Experimental results

Experiments find that NiSO4(H2O)7 (orthorhombic, 298 K) has an elastic constant C66 of 9.9 GPa.
Experiments find that CaMoO4 (tetragonal 4/m) has an elastic constant C66 of 45 GPa.
Experiment gives MoSi2 (I4/mmm, C11b, 0 K values, 0 K) an elastic constant C66 of 200 GPa.
Experiment gives Al2SiO5 (andalusite) an elastic constant C66 of 112 GPa.
Experiments find that CuGeO3 (300 K) has an elastic constant C66 of 18.4 GPa.
Experiments find that NH4H2PO4 (tetragonal paraelectric, 293 K) has an elastic constant C66 of 6.1 GPa.
Experiments find that SrMoO4 has an elastic constant C66 of 47.55 GPa.
Experiment gives LiNbO3 (constant electric field, from (c11-c12)/2) an elastic constant C66 of 75 GPa.